formula, source, density [g/cm³]
"ZrSiO4 (I41/amd, zircon, high-property (non-metamict) gem zircon)", lab-measured, 4.7
LaSc3(BO3)4, lab-measured, 3.8
Co3O4, lab-measured, 6
"Na2CrOH(CrO4)2 (P21/m, X-ray density)", lab-measured, 3.19
Cu9S5 (digenite), lab-measured, 5.6
"SmGaSb2 (orthorhombic, calculated from lattice parameters)", lab-measured, 7.467
Al(PO3)3 (298 K), lab-measured, 2.78
"SiO2 (amorphous, glass from melted quartz)", lab-measured, 2.19
"PbCO3 (orthorhombic, 293 K)", lab-measured, 6.56
"Mg2P2O7 (P21/c, monoclinic)", lab-measured, 3.058
"BaO (Fm-3m, halite)", lab-measured, 6.09
"VO2 (P21/c, monoclinic, measured directly)", lab-measured, 4.65
"KAlSiO4 (P6322, kaliophilite, calculated from X-ray cell)", lab-measured, 2.65
Li (293 K), lab-measured, 0.5243
"Bi12GeO20 (I23, theoretical density from the unit cell)", lab-measured, 9.222
"FeS2 (pyrite, average for natural mineral samples)", lab-measured, 5
"KMnO4 (orthorhombic, relative density)", lab-measured, 2.703
"ZrCl4 (monoclinic, 288 K)", lab-measured, 2.803
Fe (initial density of shock samples), lab-measured, 7.85
LiLu(SO4)2, lab-measured, 3.58
"CaSiO3 (wollastonite-II, 298 K)", lab-measured, 3.09
"Fe2(OH)2(SO4)2(H2O)7 (P-1, hohmannite)", lab-measured, 2.2
Mg2Al4Si5O18 (indialite), lab-measured, 2.51
RbSr2Br5 (2.5% Eu-doped), lab-measured, 4.18
Ti2InC, lab-measured, 6.19
KHSO4, lab-measured, 2.3
"CoAsS (cobaltite, natural mineral)", lab-measured, 6.33
"Ga (R-3m, δ, at the melting point, 253.75 K)", lab-measured, 6.21
"BaMnF4 (Cmc21, X-ray density)", lab-measured, 4.66
"Ga (R-3m, δ, trigonal, metastable form, at its melting point, 253.75 K)", lab-measured, 6.21
"Ca(AsO3OH)(H2O) (Pbcn, haidingerite, calculated from X-ray cell)", lab-measured, 2.971
Na4Fe2(OH)2(SO4)4(H2O)3 (metasideronatrite), lab-measured, 2.46